- PbSiO3 (298 K): formation enthalpy (lab-measured) -274 kcal/mol
- RbMnCl3 (P63/mmc, hexagonal, hexagonal BaTiO3 type, 298 K): formation enthalpy (lab-measured) -225 kcal/mol
- CsCN (298 K): formation enthalpy (lab-measured) -27 kcal/mol
- LaCl3: formation enthalpy (lab-measured) -258 kcal/mol